Laboratory data

When AlPO4 (berlinite, 298.15 K) is measured, the standard entropy is 90.8 J/(mol K).

When Na2O (298 K) is measured, the standard entropy is 72.8 J/(mol K).

When XeF4 (solid) is measured, the standard entropy is 167 J/(mol K).

Researchers measured NaCN (cubic, 298 K) and found that its standard entropy is 115.7 J/(mol K).

When AsI3 (R-3, D0_5, trigonal, 298 K) is measured, the standard entropy is 213.1 J/(mol K).

When HgS (black, 298 K) is measured, the standard entropy is 88.3 J/(mol K).

When MnCl2 (trigonal, 298 K) is measured, the standard entropy is 118 J/(mol K).

Researchers measured MnO (298 K) and found that its standard entropy is 60.25 J/(mol K).

Researchers measured UO3 (gamma, 298.15 K) and found that its standard entropy is 96.11 J/(mol K).

When Al (298.15 K) is measured, the standard entropy is 28.275 J/(mol K).

Researchers measured Au2O3 (cubic, 298 K) and found that its standard entropy is 130.3 J/(mol K).

Researchers measured AuCl3 (monoclinic, 298 K) and found that its standard entropy is 164.4 J/(mol K).